Laboratory data

compound & method & optical gap [eV] \\
\hline
Yb2O3 (valence band to empty 4f, optical) & experiment & 4.4 \\
ZnO (film, spray pyrolysis film) & experiment & 3.2 \\
SnO2 (film, poorly conductive film, optical absorption edge) & experiment & 3.7 \\
C (film, diamond, approximate, from photocurrent onset, CVD film, ac photocurrent spectroscopy, 298 K) & experiment & 5.5 \\
Si (amorphous, film, hydrogenated (a-Si:H), 76 nm film on (111) crystalline Si, ellipsometry) & experiment & 1.6 \\
Al2O3 (film, ALD film, Tauc extrapolation, spectroscopic ellipsometry) & experiment & 6.4 \\
CdS0.41Te0.59 (film, direct, co-sputtered film, Tauc plot) & experiment & 1.4 \\
ZnO (film, as-grown by chemical bath deposition, residual precursor species present, UV-Vis spectroscopy) & experiment & 3.2 \\
Ba0.7Sr0.3TiO3 (film, perovskite, direct allowed, [001]-oriented epitaxial film on MgO, 187 nm thick, transmission) & experiment & 3.6 \\
Se (amorphous, approximate, from linear absorption law, excitonic edge, optical absorption) & experiment & 2.1 \\
As (amorphous, compact bulk) & experiment & 1.4 \\
ZnS (film, SILAR film 60-70 nm thick) & experiment & 3.7 \\
ZnO (film, Al-doped, sputtered 5 min, very thin film, Tauc plot) & experiment & 3.4 \\
SnO2 (film, direct transition, magnetron sputtered at 450 C, optical absorption) & experiment & 4.1 \\
Nb2O5 (powder, pseudohexagonal, mesoporous powder, 2.2 nm crystallite size, diffuse reflectance) & experiment & 3.1 \\
Bi24O31Br10 (powder, indirect-type Tauc plot, Br-deficient nanosheets about 85 nm thick, diffuse reflectance) & experiment & 2.3 \\